Reported measurements

ZrO2 (Fm-3m, fluorite) by measurement -> melting point 2680 °C
Pb8V2O13 by measurement -> melting point 794 °C
CdCl2 by measurement -> melting point 563 °C
Mg4Al10Si2O23 (sapphirine, monoclinic, incongruent, forms spinel and mullite) by measurement -> melting point 1480 °C
Li2O by measurement -> melting point 1440 °C
POF3 by measurement -> melting point -39 °C
GdVO4 (I41/amd, zircon type) by measurement -> melting point 1800 °C
Au (fcc) by measurement -> melting point 1070 °C
NO2 (solid) by measurement -> melting point -9 °C
MoSi2 by measurement -> melting point 2010 °C
PdSi by measurement -> melting point 901 °C
Tb2O3 by measurement -> melting point 2290 °C
Al2TiO5 (pseudobrookite, approximate) by measurement -> melting point 1860 °C
H4P2O7(H2O)1.5 by measurement -> melting point 26 °C
ZnCl2(H2O)2.5 (congruent, hydrate) by measurement -> melting point 12 °C
U (approximate value, uranium-235) by measurement -> melting point 1130 °C